- Li3Sb (hexagonal, n-type): band gap (measured) 1.0 eV
- SnS (film, approximate, chemical bath deposited): band gap (measured) 1.3 eV
- CdS (bulk, from absorption edge at 515 nm): band gap (measured) 2.42 eV
- InP (direct, 0 K): band gap (measured) 1.42 eV
- FeSi2 (β, direct, optical absorption): band gap (measured) 0.89 eV
- CdIn2Se2S2 (298 K): band gap (measured) 1.95 eV
- CrSi2 (300 K): band gap (measured) 0.3 eV
- TmSe0.32Te0.68 (Fm-3m, rocksalt): band gap (measured) 0.17 eV
- Sn17Zn7P22Br8 (298 K): band gap (measured) 0.11 eV
- Al2O3 (sapphire): band gap (measured) 9.0 eV
- InP (direct, extrapolated to 0 K, Varshni fit, 0 K): band gap (measured) 1.42 eV
- ZnO (bulk, literature value): band gap (measured) 3.2 eV
- InP (F-43m, zincblende, direct, Gamma point, 0 K): band gap (measured) 1.42 eV
- SnS (indirect): band gap (measured) 1.0 eV
- CdS (P63mc, wurtzite, direct, low temperature, transmission and reflectivity): band gap (measured) 2.58 eV
- CsCdDySe3 ((001) face): band gap (measured) 2.51 eV
- Al0.4Ga0.6As: band gap (measured) 2.0 eV
- GaP (0 K value from Varshni fit to temperature dependence, 0 K): band gap (measured) 2.34 eV
- GaN (300 K): band gap (measured) 3.44 eV
- Eu2Ge2Se7: band gap (measured) 1.71 eV
- SnO2 (tetragonal, approximate, 300 K): band gap (measured) 3.5 eV
- CdTe (F-43m, zincblende, direct): band gap (measured) 1.59 eV
- MgSiP2 (I-42d, chalcopyrite, pseudodirect, E perpendicular to c, photoconductivity, 298 K): band gap (measured) 2.03 eV
- Ca2Si (from conductivity slope or optical absorption edge, not stated which, 298 K): band gap (measured) 0.9 eV